| compound | static permittivity, lab-measured |
|---|---|
| Sr(NO3)2 (Sr(NO3)2 structure, 298 K) | 5.18 |
| K0.67Ba0.33Ga1.33Ge2.67O8 (P21/c, ceramic, P21/a, at ~13 GHz, 98% dense) | 6 |
| ZnSe | 9 |
| Mg0.95Zn0.05TiO3 (ceramic, microwave frequency, sintered at 1300 C) | 17.1 |
| Ba4Sm9.333(Ti0.95Sn0.05)18O54 (ceramic, at microwave frequency) | 76 |
| Pb0.60Ba0.40Nb2O6 (ceramic, poled ceramic, along poling axis (eps33)) | 1500 |
| Ca(Fe0.5Nb0.5)O3 (ceramic, microwave frequency) | 40 |
| BaTiO3 (tetragonal, in the basal plane) | 4100 |
| SrTiO3 (ceramic, at 1 MHz, 358 K) | 219 |
| BeO (ceramic, at 1 MHz, dense ceramic, 298 K) | 7 |
| Ba0.79Sr0.21Ti5O11 (ceramic, at 10 GHz, hot pressed) | 42 |
| SiC (P63mc, 6H, 298 K) | 9.6 |
| Sr0.7Nd0.3Al0.35Ta0.35Ga0.3O3 (cubic perovskite, approximate) | 16 |
| HgSb4S8 (livingstonite, at 10 GHz, varies 90-125 between specimens, along c, 295 K) | 105 |
| Pb1.1Ti0.1Nb1.9O6 (ceramic, orthorhombic, poled ceramic, eps33, 94.9% dense, 298 K) | 140 |
| KTa0.988Nb0.012O3 (2 K) | 11500 |
| BeO (ceramic, at 70 MHz, 99.25% BeO, about 95% dense, 293 K) | 6.69 |
| CdTe | 10.76 |
| ZnS (P63mc, wurtzite) | 8.6 |
| Bi2Zn0.6667Nb1.3273V0.006O7 (ceramic, at microwave frequency) | 78.6 |
| Ba0.75Ca0.25TiO3 (ceramic, at 1 kHz, sintered at 1400 C, grain size 1.6 um, 298 K) | 657.9 |
| Ba3NiNb1.5Sb0.5O9 (ceramic, at 6 GHz) | 20.2 |
| SrTiO3 (Pm-3m, cubic perovskite, 298 K) | 310 |
| SiO2 (α-quartz, along c) | 4.68 |